Reported measurements

[measured] W (film, initial heat, low coverage, evaporated film, for CO): heat of adsorption = 126 kcal/mol
[measured] Cu ((111) face, for H): heat of adsorption = 56 kcal/mol
[measured] Ni ((111) face, initial heat, for NH3): heat of adsorption = 20 kcal/mol
[measured] Mn2O3 (chemisorption, low coverage, surface pre-reduced in hydrogen, for CO, 298 K): heat of adsorption = 67 kcal/mol
[measured] Cu (powder, differential heat, dissociative chemisorption, for H2): heat of adsorption = 9 kcal/mol
[measured] Pd ((111) face, for H): heat of adsorption = 62 kcal/mol
[measured] W (per H atom, filament, corrected to 0 K, for H, 0 K): heat of adsorption = 73 kcal/mol
[measured] Cu (approximate value, for H2): heat of adsorption = 8 kcal/mol